Reported measurements

| formula | unit cell, measured |
|---|---|
| Ba1.6PCl0.2 (I-43d, anti-Th3P4 type) | a = 9.76 Å |
| Na6C60 (powder, fcc) | a = 14.38 Å |
| YFe10.5V1.5N (I4/mmm, ThMn12 type) | a = 8.61 Å, c = 4.79 Å |
| Cu2GeSe3 (tetragonal) | a = 5.59 Å |
| Ce(SO4)2(H2O)4 (orthorhombic) | a = 14.6 Å, b = 11.01 Å, c = 5.66 Å |
| CsEr(SO4)2 (monoclinic, B2 setting, unique axis c) | a = 9.36 Å, b = 7.7 Å, c = 5.3 Å |
| Y3Si5 (P6/mmm, AlB2 type, hexagonal) | a = 3.85 Å, c = 4.15 Å |
| NH4NO3 (P-421m, NH4NO3 (2), tetragonal) | a = 5.74 Å |
| FeSi (P213, B20) | a = 4.48 Å |
| TaAl3 (I4/mmm, TiAl3 type, face-centred tetragonal cell) | a = 5.43 Å, c = 8.55 Å |
| BC0.47N0.85 (cubic) | a = 3.65 Å |
| TmCoGa5 (P4/mmm, HoCoGa5 type) | a = 4.17 Å, c = 6.74 Å |
| Pt2Y (Fd-3m) | a = 7.58 Å |
| YNi4B (P6/mmm, 298 K) | c = 6.95 Å |
| Bi4Ti3O12 (monoclinic) | a = 5.45 Å, b = 5.41 Å, c = 32.83 Å |
| (NH4)2HgNi(NO2)6 (cubic) | a = 10.46 Å |
| ThRu4B4 (I41/acd, LuRu4B4 type) | a = 7.54 Å, c = 15.14 Å |
| ScAl2 (Fd-3m, MgCu2 type) | a = 7.58 Å |
| Ba5Si8O21 (monoclinic) | a = 32.68 Å |
| Se (gray hexagonal) | a = 4.37 Å, c = 4.95 Å |
| Mn2F5 (powder, orthorhombic, 298 K) | a = 15.44 Å, b = 7.27 Å, c = 6.17 Å |
| Be2Cu (Fd-3m, MgCu2 type, Be-rich) | a = 5.9 Å |
| Cs2PdBr6 | a = 10.62 Å |
| Ni2MnGa (Fm-3m, L2_1, 298 K) | a = 5.83 Å |